Ba0.4Na0.2NbO3 (orthorhombic mm2) by measurement -> piezoelectric coefficient e24 3 C/m²